Experimental results

formula & method & thermal conductivity [W/(m K)] \\
\hline
Ni (500 K) & experiment & 72.1 \\
Dy (291 K) & experiment & 10.4 \\
TiB2 (film, 1373 K) & experiment & 46 \\
CaCl2(H2O)6 (296 K) & experiment & 1.088 \\
NaCl (293 K) & experiment & 6.978 \\
Au (99.98% pure, 373.15 K) & experiment & 294.24 \\
Ga (along b, 150 K) & experiment & 92 \\
C (Fd-3m, diamond, type IIa, 80 K) & experiment & 17000 \\